Laboratory data

| formula | refractive index, experimental |
|---|---|
| Zn3(PO4)2(H2O)4 (at 589 nm, alpha hopeite, single index listed) | 1.591 |
| LuY2Al5O12 (at 633 nm) | 1.837 |
| Al (at 190.7 nm) | 0.11 |
| Co3(AsO4)2(H2O)8 (C2/m, at 589 nm, erythrite, greatest principal value) | 1.701 |
| SiO2 (amorphous, at 1083 nm, fused silica) | 1.4497 |
| CaAl2Si3O10(H2O)3 (at 589 nm, scolecite, greatest principal value) | 1.5205 |
| Ca(H2PO4)2(H2O)1 (at 589 nm, middle principal value) | 1.5176 |
| Na0.23Ca0.77Al1.77Si2.23O8 (at 589 nm, bytownite (plagioclase), natural mineral, minor K and Fe, middle principal value) | 1.5701 |
| SiO2 (amorphous, film, at 633 nm, ECR-CVD film, as-deposited) | 1.454 |
| CaTeO2(CO3) (Pbca, at 589 nm, mroseite, greatest principal value) | 1.89 |
| Rh(NH3)3(NO2)3 (first of two listed entries, greatest principal value) | 1.78 |
| NH4H2AsO4 (at 486.1 nm, along c) | 1.53 |
| K3Fe(CN)6 (at 589 nm, monoclinic, least principal value, 298 K) | 1.566 |
| S4N4 (P21/c, least principal value) | 1.908 |
| Tl2Mn(SO4)2(H2O)6 (P21/c, at 589.3 nm, schönite type, least principal value, 298 K) | 1.5861 |
| CsICl2 (at 589 nm, in the basal plane) | 1.637 |